compound, source, refractive index
"Pb(Zn0.3333Nb0.6667)0.88Ti0.12O3 (tetragonal 4mm, along c)", measured, 2.57
AgCl (at 2000 nm), measured, 2.01
"Ag3AsS3 (at 1060 nm, along c, 293 K)", measured, 2.58
"InP (at 918 nm, at the band-gap wavelength, 300 K)", measured, 3.45
Y3Al5O12 (at 1000 nm), measured, 1.815
"As2O3 (at 589 nm, least principal value)", measured, 1.87
"PbAl3(PO4)2(OH)5(H2O) (at 589 nm, plumbogummite, in the basal plane)", measured, 1.653
"NaAlSi2O6(H2O) (analcime, approximate mean value, natural mineral)", measured, 1.48